Values from experiment

SiC (6H, donor, quasi-cubic k1 site, for N) by measurement -> defect level below the conduction band 140 meV